SnI2 (298 K) was studied experimentally, and its formation enthalpy equals -149 kJ/mol. Na2B4O7 (triclinic, 298 K) was studied experimentally, and its formation enthalpy equals -3284.9 kJ/mol. As measured, Ag2ZnGeS4 (298 K) is found to have a formation enthalpy of -449.2 kJ/mol. Tb2O3 (298 K) was studied experimentally, and its formation enthalpy equals -1828.8 kJ/mol.